Reported measurements

SiC (P63mc, 4H, p-type, before anneal, with Ni) | measured | Schottky barrier for holes 1.56 eV
Si (p-type Si, with MoSi2) | measured | Schottky barrier for holes 0.55 eV